Measured properties

composition, source, density [g/cm³]
"Ar (Fm-3m, fcc)", experimental, 1.65
"LiInS2 (annealed, rose-coloured)", experimental, 3.44